Reported measurements

- Co0.49Ni0.51 (polycrystal, ferromagnetic region, for Ni, 974 to 1072 K): activation energy of diffusion (measured) 266.3 kJ/mol
- Ta (for Y, 1473 to 1773 K): activation energy of diffusion (measured) 302.3 kJ/mol
- Fe (α, bcc, for Fe, 1081 to 1157 K): activation energy of diffusion (measured) 240 kJ/mol
- MgO (representative literature value, for Be): activation energy of diffusion (measured) 152 kJ/mol